When ZnMnF6 is measured, the magnetic order is ferromagnetic.
When Ga0.926Mn0.074As (F-43m, film, 2.6e+20 carriers per cm³, zincblende, p-type) is measured, the magnetic order is ferromagnetic.
Researchers measured Dy2Mn2O7 (cubic pyrochlore) and found that its magnetic order is ferromagnetic.
When Ba2Zn2Fe12O22 (Y-type hexagonal ferrite (Zn2Y)) is measured, the magnetic order is ferrimagnetic.
When CaFe2As2 (collinear (stripe) order, wavevector (0,1)pi) is measured, the magnetic order is antiferromagnetic.
Researchers measured Ti3Co20B6 and found that its magnetic order is ferromagnetic.
When BaFe1.915Ni0.085As2 (long-range commensurate, coexists with superconductivity) is measured, the magnetic order is antiferromagnetic.
Researchers measured CeCu2Ge2 and found that its magnetic order is antiferromagnetic.
When CrI3 (film, bilayer, zero field, layers coupled antiferromagnetically) is measured, the magnetic order is antiferromagnetic.
Researchers measured ZnCr2S4 (Fd-3m) and found that its magnetic order is antiferromagnetic.
When TiFe0.5Co0.5 is measured, the magnetic order is ferromagnetic.
Researchers measured UHg2 and found that its magnetic order is antiferromagnetic.
When Ni0.7Co0.3O (4.2 K) is measured, the magnetic order is antiferromagnetic.
Researchers measured UPd2Al3 (hcp) and found that its magnetic order is antiferromagnetic.
When Dy0.93Y0.07 (polycrystal) is measured, the magnetic order is ferromagnetic.
Researchers measured Y2Co14BH2.3 and found that its magnetic order is ferromagnetic.